| Crystal | Band gap (eV) |
|---|---|
| magnesium metasilicate | 8.8 |
| BaMg₃SiN₄ | 4.0 |